NaAlSi2O6(H2O) (at 22000 nm, analcime) | lab-measured | reflectance 23.9 %
GaSb (at 826.6 nm, 300 K) | lab-measured | reflectance 39.8 %
Au (film, at 400 nm) | lab-measured | reflectance 38.7 %
Cu12As4S13 (I-43m, at 580 nm, tennantite) | lab-measured | reflectance 27.3 %
Ru (at 413 nm) | lab-measured | reflectance 68 %
Ag (at 384 nm, 300 K) | lab-measured | reflectance 90 %
Cu (at 589.3 nm) | lab-measured | reflectance 83 %
Bi2Se3 (guanajuatite, polished ore mineral, visible light, rounded) | lab-measured | reflectance 55 %